Laboratory data

When CuFeS2 (chalcopyrite, for Fe) is measured, the hyperfine field is 365 kOe.
Researchers measured EuCd2 (for Eu, 4.2 K) and found that its hyperfine field is 243 kOe.
When La0.8Sr0.2Mn0.5Fe0.5O3 (powder, Fe3+ sextet, 79% abundance, for Fe, 77 K) is measured, the hyperfine field is 478 kOe.
When K3Fe(CN)6 (paramagnet, hyperfine tensor x component, extrapolated to magnetic saturation, for Fe, along x) is measured, the hyperfine field is 196 kOe.
Researchers measured Fe0.95C0.05 (martensite, Fe next-nearest neighbour to octahedral C, for Fe) and found that its hyperfine field is 349 kOe.
Researchers measured Mn2CoSn (polycrystal, B2, first peak of distribution, disordered alloy, for Sn, 50 K) and found that its hyperfine field is 120 kOe.
Researchers measured Mn2CoSn (Pm-3m, B2 (disordered), component of broad field distribution, disordered alloy, for Sn, 50 K) and found that its hyperfine field is 180 kOe.
When AgFe2S3 (argentopyrite, six-peak spectrum 1, for Fe, 300 K) is measured, the hyperfine field is 293 kOe.
Researchers measured Fe16N2 (α'', Fe site, 3rd neighbour of N, for Fe, 293 K) and found that its hyperfine field is 399 kOe.
Researchers measured Ti0.5Fe2.5O4 (Fd-3m, spinel, Fe2+-like, A and B sites, for Fe, 298 K) and found that its hyperfine field is 278 kOe.
When MnSb (P63/mmc, NiAs type, Mn nuclei in domain walls, for Mn, 300 K) is measured, the hyperfine field is 216.47 kOe.
When Co (at 57Fe probe nuclei, for Fe, 298 K) is measured, the hyperfine field is 310 kOe.
Researchers measured FeS (powder, troilite, natural meteoritic troilite, for Fe, 295 K) and found that its hyperfine field is 309 kOe.
Researchers measured FeO(OH) (γ, for Fe, 4.2 K) and found that its hyperfine field is 460 kOe.
When Fe0.69Ga1.37O3 (amorphous, film, Fe3+, for Fe, 4.2 K) is measured, the hyperfine field is 480 kOe.
When Fe2MnSi (A,C site, second of two resolved fields, for Fe, 77 K) is measured, the hyperfine field is 35 kOe.